[lab-measured] InP (for In, 1167 to 1193 K): diffusion prefactor D0 = 100000 cm²/s
[lab-measured] Zn0.997Cu0.003 (for Zn, along c): diffusion prefactor D0 = 0.025 cm²/s
[lab-measured] RbI (above 610 K, for Kr): diffusion prefactor D0 = 0.0016 cm²/s
[lab-measured] Co0.0003Ni0.9997 (polycrystal, contains 0.1-0.2% Mg, for Co, 1423 to 1663 K): diffusion prefactor D0 = 1.11 cm²/s
[lab-measured] GaAs (for Be): diffusion prefactor D0 = 7e-06 cm²/s
[lab-measured] Ti0.9Fe0.1 (for Nb, 1173 to 1523 K): diffusion prefactor D0 = 0.029 cm²/s
[lab-measured] PbS (S excess, for Pb, 773 to 1073 K): diffusion prefactor D0 = 5.5e-07 cm²/s
[lab-measured] Ni (polycrystal, for Sn, 973 to 1623 K): diffusion prefactor D0 = 0.83 cm²/s
[lab-measured] Cu0.525Zn0.475 (Im-3m, β, A2 bcc, 47-48 at% Zn, disordered, for Zn, 772 to 991 K): diffusion prefactor D0 = 0.0035 cm²/s
[lab-measured] Zr0.84Mg0.16O1.84 (for O, 1323 to 1573 K): diffusion prefactor D0 = 0.0001 cm²/s
[lab-measured] Si (for Al): diffusion prefactor D0 = 1.55 cm²/s
[lab-measured] Cr0.236Ni0.764 (polycrystal, for Fe, 1286 to 1536 K): diffusion prefactor D0 = 5.33 cm²/s
[lab-measured] Si (for Zn, 1253 to 1543 K): diffusion prefactor D0 = 0.1 cm²/s
[lab-measured] NiS (for Ni, along c, 998 to 1153 K): diffusion prefactor D0 = 0.011 cm²/s
[lab-measured] Fe0.745Mn0.255 (polycrystal, for Mn, 983 to 1573 K): diffusion prefactor D0 = 0.12 cm²/s
[lab-measured] Ti0.95Fe0.05 (Im-3m, bcc, 5.8 wt% Fe, for Fe, 1119 to 1537 K): diffusion prefactor D0 = 0.092 cm²/s
[lab-measured] Sn (single crystal and polycrystal, for Co, 413 to 490 K): diffusion prefactor D0 = 5.5 cm²/s
[lab-measured] V0.99Zr0.01 (polycrystal, for Zr, 1578 to 1888 K): diffusion prefactor D0 = 153 cm²/s
[lab-measured] UO2 (for Xe, 1338 to 1573 K): diffusion prefactor D0 = 2880 cm²/s
[lab-measured] Th (polycrystal, alpha, for Pa, 1043 to 1183 K): diffusion prefactor D0 = 126 cm²/s
[lab-measured] V (below 600 K, for D): diffusion prefactor D0 = 0.00038 cm²/s
[lab-measured] Mo (polycrystal, for Fe, 1200 to 1478 K): diffusion prefactor D0 = 0.0037 cm²/s
[lab-measured] Fe0.6602Mn0.3398 (polycrystal, for Mn, 983 to 1573 K): diffusion prefactor D0 = 0.073 cm²/s
[lab-measured] Fe (Fm-3m, austenite (fcc), for V): diffusion prefactor D0 = 0.25 cm²/s
[lab-measured] Mo (supersaturated solid solution, for N, 1773 to 2273 K): diffusion prefactor D0 = 0.003 cm²/s
[lab-measured] Ti (for C, 1373 to 1673 K): diffusion prefactor D0 = 0.00302 cm²/s
[lab-measured] Co (for Co, 1323 to 1523 K): diffusion prefactor D0 = 0.37 cm²/s
[lab-measured] U (for Ni, 1060 to 1312 K): diffusion prefactor D0 = 0.000536 cm²/s
[lab-measured] Si (amorphous, film, undoped a-Si:H, 10 at.% H, deuterium tracer, for H): diffusion prefactor D0 = 0.0117 cm²/s
[lab-measured] CuZn (β-brass, disordered, for Cu, 770 to 1090 K): diffusion prefactor D0 = 0.011 cm²/s
[lab-measured] Si (interstitial oxygen, normal diffusion, Czochralski silicon, for O): diffusion prefactor D0 = 0.13 cm²/s
[lab-measured] Ti (polycrystal, β, for Be, 1188 to 1573 K): diffusion prefactor D0 = 0.8 cm²/s